As measured, TiB2 (P6/mmm, hexagonal) is found to have a unit cell of a = 3.03 Å, c = 3.23 Å.